[experimental] Fe3Se4 (298 K): formation enthalpy = -51 kcal/mol
[experimental] Ni3C (298 K): formation enthalpy = 11 kcal/mol
[experimental] Na2S2O3(H2O)5 (I, 298 K): formation enthalpy = -622 kcal/mol
[experimental] Fe0.947O (wüstite, 298 K): formation enthalpy = -64 kcal/mol
[experimental] FeBr3: formation enthalpy = -63 kcal/mol
[experimental] H2TeO3 (298 K): formation enthalpy = -145 kcal/mol
[experimental] CoAl3 (298 K): formation enthalpy = -36 kcal/mol
[experimental] KNaUCl6 (298 K): formation enthalpy = -452 kcal/mol
[experimental] CuP2 (298 K): formation enthalpy = -22 kcal/mol
[experimental] Ni(CNS)2 (298 K): formation enthalpy = 23 kcal/mol
[experimental] Sb2S3 (amorphous, 298 K): formation enthalpy = -36 kcal/mol
[experimental] Co(NO3)2(H2O)6 (298 K): formation enthalpy = -530 kcal/mol
[experimental] CuI (F-43m, sphalerite, 298 K): formation enthalpy = -16 kcal/mol
[experimental] Cu2Sb (298 K): formation enthalpy = -2.7 kcal/mol
[experimental] Ca3B2O6 (298 K): formation enthalpy = -820 kcal/mol
[experimental] MgCr2O4 (298 K): formation enthalpy = -419 kcal/mol
[experimental] KH2PO4 (relative to white phosphorus, 298 K): formation enthalpy = -363 kcal/mol
[experimental] NaH2PO3 (298 K): formation enthalpy = -289 kcal/mol
[experimental] MnO2 (298 K): formation enthalpy = -125 kcal/mol
[experimental] NaCN (291 K): formation enthalpy = -23 kcal/mol
[experimental] PdO: formation enthalpy = -27 kcal/mol
[experimental] AlSb (ZnS type, 298 K): formation enthalpy = -12 kcal/mol
[experimental] POBr3 (298 K): formation enthalpy = -115 kcal/mol
[experimental] Na2S2O5: formation enthalpy = -347 kcal/mol
[experimental] FeBr2: formation enthalpy = -59 kcal/mol
[experimental] Pr(IO3)3 (298 K): formation enthalpy = -334 kcal/mol
[experimental] Na3SbO4 (298 K): formation enthalpy = -352 kcal/mol
[experimental] BaH2 (298 K): formation enthalpy = -45 kcal/mol
[experimental] ZnSiO3 (298 K): formation enthalpy = -307 kcal/mol
[experimental] SbSeI: formation enthalpy = -22 kcal/mol
[experimental] NbCl3 (298 K): formation enthalpy = -139 kcal/mol
[experimental] La2S3 (298 K): formation enthalpy = -292 kcal/mol